Values from experiment

compound	Grüneisen parameter (experimental)
Cu (fcc, 298 K)	2
KCoF3 (Pm-3m, cubic perovskite, thermodynamic, from expansion, bulk modulus and heat capacity, 298 K)	1.6
LiI (Fm-3m, NaCl structure, 298 K)	2
FeS2 (from measured expansion, compressibility, heat capacity, 298 K)	1.5
Zn (hexagonal, anisotropic component, strain parallel to c, along c, 283 K)	2
MgAl2O4 (Fd-3m, spinel, natural ordered spinel, 488 K)	1.3
BeO (298 K)	1.5
CsCl (Pm-3m, CsCl structure, high-temperature limit)	2.1
SiO2 (amorphous, glass, thermal Grüneisen parameter)	0.036
Cs (from thermal expansion data, 298 K)	1.3
Ti2O3	1.1
InAs (298 K)	0.54
CdF2 (Fm-3m, fluorite, 295 K)	2.4
W	1.6
Ar (solid)	2.7
Bi2Te3 (in the basal plane, 300 K)	1.2
EuF2 (298 K)	1.2
CsCl (Pm-3m, CsCl type, 286 K)	2
Ca	1
MnO (Fm-3m, rock salt, 303 K)	1.6
Mg1.8Fe0.2SiO4 (olivine, 300 K)	1.2
ZnTe (F-43m, zincblende, low-temperature limit, from thermal expansion)	0.07
Fe (Im-3m, α)	1.7
RbF	1.4